Measured properties

Experiments find that Au (1176 to 1306 K) has a mean surface energy of 1.4 J/m².
Experiments find that SiO2 (amorphous, surface enthalpy) has a mean surface energy of 0.09 J/m².
Experiments find that Cu (in lead vapour, lead-adsorbed surface, not clean, 1173 K) has a mean surface energy of 0.81 J/m².
Experiment gives SiO2 (surface free energy in vacuo) a mean surface energy of 0.29 J/m².